Values from experiment

formula, source, bond length [Å]
"Bi3Mn4O12(NO3) (P3, powder, Mn(1)-O(2), for Mn-O)", experimental, 2
"NaY(SO4)2(H2O) (shortest Y-O distance, for Y-O)", experimental, 2.367
"Na4NpO5 (I4/m, β, shorter bond (4x), for Np-O)", experimental, 2.1
"U (orthorhombic, for U-U, 298 K)", experimental, 2.77
"YBa2Cu3O6 (P4/mmm, powder, tetragonal, Cu1-O4 bond, for Cu-O, 296 K)", experimental, 1.807
"PbCu(SO4)(OH)2 (linarite, shortest, to OH oxygen, for Pb-O)", experimental, 2.38
"CsBr (Pm-3m, CsCl structure, for Cs-Br, 298 K)", experimental, 3.7198
"Hg (rhombohedral, for Hg-Hg, 227 K)", experimental, 3.01
"Dy5.53Y1.47CoI12 (R-3, in DyI6 units, for Dy-I)", experimental, 3.1504
"Pd78Si22 (amorphous, glass, 22.1 at% Si, for Pd-Si)", experimental, 2.43
"BaTiO3 (P63/mmc, hexagonal, shortest, Ba(2) site, for Ba-O)", experimental, 2.78
"BeS (tetrahedrally coordinated structure, for Be-S)", experimental, 2.1